According to lab measurements, N2O (solid) has a heat of fusion of 1.555 kcal/mol.
According to lab measurements, K (bcc) has a heat of fusion of 0.56 kcal/mol.
According to lab measurements, HBr (solid) has a heat of fusion of 0.56 kcal/mol.
In the laboratory, Te (hexagonal (trigonal symmetry)) shows a heat of fusion of 4.27 kcal/mol.
According to lab measurements, Zn has a heat of fusion of 1.76 kcal/mol.
According to lab measurements, AlSb has a heat of fusion of 19.6 kcal/mol.
In the laboratory, NaF shows a heat of fusion of 7.8 kcal/mol.
According to lab measurements, InSb (F-43m, zincblende) has a heat of fusion of 11.6 kcal/mol.
According to lab measurements, TeF6 has a heat of fusion of 1.9 kcal/mol.
According to lab measurements, HCN has a heat of fusion of 2.009 kcal/mol.
According to lab measurements, B2H6 has a heat of fusion of 1.069 kcal/mol.
In the laboratory, Te shows a heat of fusion of 4.17 kcal/mol.
In the laboratory, Th shows a heat of fusion of 3.56 kcal/mol.
According to lab measurements, KBr has a heat of fusion of 6.1 kcal/mol.
According to lab measurements, PF3 (at triple point) has a heat of fusion of 0.2239 kcal/mol.
According to lab measurements, P has a heat of fusion of 0.156 kcal/mol.
According to lab measurements, SnTe has a heat of fusion of 8 kcal/mol.
According to lab measurements, Rb (body-centered cubic) has a heat of fusion of 0.56 kcal/mol.
According to lab measurements, Rb (bcc) has a heat of fusion of 0.52 kcal/mol.
According to lab measurements, Ga (pseudotetragonal) has a heat of fusion of 1.335 kcal/mol.
In the laboratory, KCl shows a heat of fusion of 6.1 kcal/mol.
In the laboratory, Li2BeF4 shows a heat of fusion of 10.5 kcal/mol.
According to lab measurements, Ag (fcc) has a heat of fusion of 2.78 kcal/mol.
According to lab measurements, CaF2 has a heat of fusion of 7.1 kcal/mol.